Laboratory data

composition	heat capacity (experimental) [J/(mol K)]
Si3N4 (ceramic, hot pressed)	100
NaHF2 (298 K)	75.02
CaC2 (298.15 K)	62.7
SiO2 (quartz, mean over 0-100 C, 273 to 373 K)	48
Cr7C3 (298 K)	209.16
U (at STP)	27.8
Pd (listed as c_v, 293 K)	26
NH4H2PO4	145